Task: give the experimental result for AlCl3 (trigonal, above its sublimation temperature of 456 K).
Answer: melting point 466 K

Q: What melting point has been measured for Fe (bcc)?
A: 1810 K.

Q: What melting point has been measured for Zr2Si (I4/mcm, C16)?
A: 2200 K.

Task: give the experimental result for H2O (ice, freezing point at 1.01e5 Pa).
Answer: melting point 273 K

Q: What melting point has been measured for PbSiO3 (β)?
A: 1040 K.

Task: give the experimental result for Fe0.60Cr0.21Ni0.19 (γ, liquidus).
Answer: melting point 1710 K

Q: What melting point has been measured for NbC?
A: 3770 K.

Task: give the experimental result for Br (solid).
Answer: melting point 267 K